Experimental results

[experimental] Fe0.5Ni0.5Sb3 (Im-3, skutterudite, 298 K): unit cell = a = 9.09 Å
[experimental] Li7Cd4.5Ge4Se16 (orthorhombic, 153 K): unit cell = a = 14.165 Å, b = 8.299 Å, c = 6.687 Å
[experimental] CeSi (FeB type): unit cell = a = 8.302 Å, b = 3.968 Å, c = 5.964 Å
[experimental] LuFe2O4 (R-3m, (1,1)-type): unit cell = a = 3.437 Å